composition	elastic constant C33 (experimental) [GPa]
Be3Al2Si6O18 (P6/mcc, beryl, 298 K)	283.4
ZnO (film)	208
SnO2 (P42/mnm, cassiterite (rutile structure), 298 K)	449.6
La3Ga5SiO14 (P321, langasite)	261.4
CdS (P63mc, wurtzite)	94.8
Co (hcp)	358
Al2O3 (R-3c, sapphire (corundum), 298 K)	497
Mg (extrapolated to 0 K, 0 K)	66.5
BeO (hexagonal)	491.6
Er (P63/mmc, hcp, 300 K)	84.45
Ba(NO2)2(H2O)	29.9
BaTiO3 (tetragonal, constant electric field)	147.9
La2CuO4 (orthorhombic, along c, 44 K)	200
Al2O3 (trigonal)	498
AlPO4 (berlinite)	85.8
NiZr2 (tetragonal, 293 K)	144.8
V2O3 (high-temperature metallic phase, 273 K)	336
Zn (hexagonal, 298 K)	61.8
FeSiO3 (ferrosilite, orthorhombic pyroxene, 298 K)	175
Al2O3 (R-3c, sapphire)	500.9
PbMoO4 (293 K)	95.2
AlN (film, c-textured film)	370
SiC (α (hexagonal), 298 K)	565
Al2SiO5 (andalusite)	380.1